Reported measurements

## RbCl
Measured results
spin-orbit splitting of the valence band: 0.13 eV

## GaP
Measured results
spin-orbit splitting of the valence band: 0.1 eV

## RbI
Measured results
spin-orbit splitting of the valence band: 1.2 eV

## GaP0.47As0.53 (film, single-crystal epitaxial film, 300 K)
Measured results
spin-orbit splitting of the valence band: 0.23 eV